How wide is the forbidden gap in LaGdCuO₄? It's approximately 1.8 eV.

UAuCu₄ is a metallic conductor, and has no forbidden gap.